Researchers measured Na2B4O7(H2O)5 (tincalconite, hexagonal axes) and found that its unit cell is a = 11.22 Å, c = 21.17 Å.
When CoAl0.1Fe1.9O4 (Fd-3m, powder, cubic spinel, 298 K) is measured, the unit cell is a = 8.386 Å.